## Pb9Sb8S21 (semseyite, monoclinic)
Lab-measured results
unit cell: a = 13.6 Å